AlN (hexagonal, from single-crystal elastic constants, elastic) | lab-measured | Debye temperature 903 K
Fe (zero-temperature value, extrapolated from 4 K, elastic) | lab-measured | Debye temperature 472 K
Pb (from electrical resistivity, resistivity) | lab-measured | Debye temperature 86 K
PuO2 (Fm-3m, ceramic, fluorite, corrected to full density, elastic, 300 K) | lab-measured | Debye temperature 406 K
MnGeO3 (Pbca, orthopyroxene (enstatite type), from heat capacity between 15.6 and 29 K, calorimetric) | lab-measured | Debye temperature 230 K
Pb0.884Cd0.116Te (from fit to thermal expansion of cell volume, diffraction) | lab-measured | Debye temperature 130 K
Ag | lab-measured | Debye temperature 203 K
Fe | lab-measured | Debye temperature 440 K
Re (from Debye-Waller factor) | lab-measured | Debye temperature 291 K
La0.875Sr0.125MnO3 (calorimetric) | lab-measured | Debye temperature 360 K
Mg2Ge (Fm-3m) | lab-measured | Debye temperature 363 K
MnO (Fm-3m, rocksalt, elastic, 298 K) | lab-measured | Debye temperature 526 K
Bi1.6Pb0.4Sr1.6Ba0.4Ca2Cu3O10 (ceramic, Bi-2223, orthorhombic, approximate single-Debye fit at 120-230 K; Cp derived from thermal conductivity and diffusivity; oxygen content assumed, calorimetric, 120 to 230 K) | lab-measured | Debye temperature 510 K
Zn (from heat capacity near T = half theta, calorimetric) | lab-measured | Debye temperature 250 K
CuInSe2 (I-42d, chalcopyrite) | lab-measured | Debye temperature 222 K
Ga (orthorhombic) | lab-measured | Debye temperature 325 K
Hf (low temperature limit) | lab-measured | Debye temperature 252 K
LiF (Fm-3m, rock-salt, from low-temperature specific heat, calorimetric) | lab-measured | Debye temperature 732 K
Ar (solid) | lab-measured | Debye temperature 82 K
RbF (Fm-3m, NaCl structure, elastic, 298 K) | lab-measured | Debye temperature 212 K
AuAl2 (Fm-3m, CaF2 type, from 1.4-4.2 K heat capacity, calorimetric) | lab-measured | Debye temperature 297 K
InSb (measured at about half the Debye temperature) | lab-measured | Debye temperature 200 K
CdS (hexagonal) | lab-measured | Debye temperature 215 K
InSb (F-43m, sphalerite, equivalent Debye temperature from Cv at T, calorimetric, 80 K) | lab-measured | Debye temperature 236 K